Cs2CdSn3Se8 is a semiconductor. Its energy gap is 2.16 eV. What is the energy gap of CdTl2SnSe4? It is about 1.39 eV.